formula, source, ordered moment [μB]
"ErBa2Cu3O6.64 (powder, for Er, along b)", measured, 3.9
"Tb3Fe5O12 (garnet, site C1, double umbrella structure, for Tb, 80 K)", measured, 3.57
"UAs (Fm-3m, rock-salt, below 66 K, magnetic cell doubled along c, for U)", measured, 2.2
"FeS (hexagonal, for Fe)", measured, 4
"V2O3 (monoclinic, for V)", measured, 1.2
"Mn (γ, approximate; face-centred tetragonal, c/a = 0.95, for Mn)", measured, 2.5
"U(Pt0.95Pd0.05)3 (hexagonal, approximate value, for U, along b)", measured, 0.6
"Fe2As (P4/nmm, Cu2Sb type, site M(II), for Fe)", measured, 2.05
"CuNMn3 (tetragonal, Mn I and II sites, approximate, for Mn)", measured, 2.85
"YMn2Ge2 (approximate, common to the compound series, for Mn, 80 K)", measured, 1.8
"PuC (NaCl type, for Pu)", measured, 0.8
"LaFeAsO (powder, for Fe)", measured, 0.6
"Y2Fe14B (16k1 site, for Fe)", measured, 2.25
"Mn (I-43m, α-Mn, fourth of four inequivalent moments, for Mn)", measured, 0.25
"TbFeO3 (orthorhombic perovskite, for Fe)", measured, 4.8
"Ir0.49Mn0.51 (P4/mmm, tetragonal, for Mn, 290 K)", measured, 3.4
"TmNi2B2C (I4/mmm, powder, incommensurate sine-modulated moment, not saturated, for Tm, along c, 1.2 K)", measured, 3.74
"Fe0.52Rh0.48 (CsCl type, Fe on Fe sites (FeI), for Fe)", measured, 3.2
"UAs2 (P4/nmm, for U, 4.2 K)", measured, 1.6
LaVO3 (for V), measured, 1.2
"La2CuO4 (Cmce, orthorhombic Cmca, for Cu)", measured, 0.4
"MnI2 (P-3m1, trigonal, for Mn, 1.3 K)", measured, 4.6
"Mn2Hg5 (P4/mbm, tetragonal, for Mn, 4.2 K)", measured, 4.5
"CeMg3 (Fm-3m, DO3 type, for Ce, 2 K)", measured, 0.59